composition, source, resistivity [μΩ cm]
"Y (P63/mmc, hcp, 973 K)", experimental, 169.5
"Pb (fcc, 273 K)", experimental, 19.8